Values from experiment

| formula | monoclinic angle β [°], measured |
|---|---|
| PbCuSO4(OH)2 (linarite) | 102.8 |
| Mg2.25Fe0.75Si2O5(OH)4 (antigorite) | 91.633 |
| CdPb2TeO6 (monoclinic) | 107.53 |
| KAl3Si3O10(OH)2 (muscovite 2M1) | 95.18 |
| Nb2O5 (M, β-monoclinic) | 120 |
| CdYb4S7 (monoclinic) | 104 |
| Mg2Al2SiO6(OH)2 (HAPY, ideal formula, Mg:Al:Si close to 2:2:1) | 109 |
| KFeGe3O8 (high sanidine, 298 K) | 115.86 |